Values from experiment

By experiment, one obtains for In2O3 (298 K) a heat capacity of 92.11 J/(mol K).
By experiment, one obtains for S (monoclinic (β), 298.15 K) a heat capacity of 23.225 J/(mol K).
Measurements on Na2CO3(H2O)10 (298 K) yield a heat capacity of 550.32 J/(mol K).
By experiment, one obtains for Ni (99.98% pure, 273 to 373 K) a heat capacity of 27 J/(mol K).
Measurements on KBr yield a heat capacity of 52.36 J/(mol K).
Measurements on S yield a heat capacity of 22 J/(mol K).
By experiment, one obtains for TaC (298 K) a heat capacity of 36.76 J/(mol K).
By experiment, one obtains for TaBr5 (Pbam, orthorhombic, 298 K) a heat capacity of 155.7 J/(mol K).
Measurements on GaP (298.15 K) yield a heat capacity of 44.11 J/(mol K).
Measurements on Sr(OH)2 (298 K) yield a heat capacity of 74.9 J/(mol K).
Measurements on PbO2 (298 K) yield a heat capacity of 62.9 J/(mol K).
By experiment, one obtains for IrO2 (P42/mnm, C4 type, 298 K) a heat capacity of 57.3 J/(mol K).
Measurements on NaOH(H2O) (298 K) yield a heat capacity of 90 J/(mol K).
Measurements on Rh (at STP) yield a heat capacity of 25 J/(mol K).
Measurements on S (rhombic) yield a heat capacity of 22 J/(mol K).
Measurements on Cr23C6 (298.15 K) yield a heat capacity of 628.12 J/(mol K).
By experiment, one obtains for Mg (273 to 373 K) a heat capacity of 25.1 J/(mol K).
Measurements on InAs yield a heat capacity of 47.78 J/(mol K).
By experiment, one obtains for Li (293 K) a heat capacity of 22.9 J/(mol K).
Measurements on BN (P63mc, wurtzite, 298 K) yield a heat capacity of 16.63 J/(mol K).
Measurements on PbF2 yield a heat capacity of 74.28 J/(mol K).
By experiment, one obtains for NaCl (rock salt, mean over 0-100 C, 273 to 373 K) a heat capacity of 51.4 J/(mol K).
By experiment, one obtains for CaSO4(H2O)2 (gypsum, mean over range, 273 to 373 K) a heat capacity of 187 J/(mol K).
By experiment, one obtains for Eu a heat capacity of 25.8 J/(mol K).
Measurements on Cr3C2 (298 K) yield a heat capacity of 99.2 J/(mol K).
By experiment, one obtains for Ag (99.9% pure, 293 K) a heat capacity of 25.5 J/(mol K).
By experiment, one obtains for CaCO3 a heat capacity of 85 J/(mol K).
Measurements on CaF2 (298 K) yield a heat capacity of 66 J/(mol K).
Measurements on Na2W2O7 (296.26 K) yield a heat capacity of 214.3 J/(mol K).
By experiment, one obtains for FePO4(H2O)2 a heat capacity of 181 J/(mol K).
By experiment, one obtains for Cd (mean over 0-100 C, 273 to 373 K) a heat capacity of 26.2 J/(mol K).
By experiment, one obtains for InSb (273 K) a heat capacity of 49 J/(mol K).